- CsBr (polycrystal, Hill average computed from single-crystal elastic constants, 293 K): Young's modulus (measured) 22.4 GPa
- Fe2B: Young's modulus (measured) 300 GPa